composition, source, Néel temperature [K]
VSe (distorted NiAs type), lab-measured, 407